Values from experiment

By experiment, one obtains for Ir (polycrystal, at 600 nm, fcc, polished) a reflectance of 70.5 %. Measurements on Si (at 190.7 nm) yield a reflectance of 68.8 %. By experiment, one obtains for Co (at 12398 nm, in the basal plane) a reflectance of 97.9 %. Measurements on Au (film, at 617 nm) yield a reflectance of 93 %. By experiment, one obtains for Ag (at 600 nm) a reflectance of 92 %. By experiment, one obtains for Ge (at 413 nm) a reflectance of 46.3 %. Measurements on CoAsS (at 1000 nm, cobaltite, natural mineral, mean value, unpolarised light) yield a reflectance of 49.9 %. Measurements on Ag1.18Cu0.82S (at 700 nm, mckinstryite, R2, polished section) yield a reflectance of 25.8 %. Measurements on Cr (at 1000 nm, polished surface) yield a reflectance of 57 %. By experiment, one obtains for Rh (at 10000 nm, polished, near-normal incidence) a reflectance of 95 %. By experiment, one obtains for Cu (film, at 1000 nm, evaporated film) a reflectance of 98.5 %. Measurements on FeCO3 (at 12000 nm, siderite) yield a reflectance of 9 %. Measurements on Ca5(PO4)3F (at 22000 nm, apatite, along c) yield a reflectance of 5.2 %. Measurements on ZnS (P63mc, at 464 nm, wurtzite, natural mineral, very low iron) yield a reflectance of 17.4 %. Measurements on Cu (at 413 nm) yield a reflectance of 50.9 %. By experiment, one obtains for Al (at 5000 nm) a reflectance of 96 %.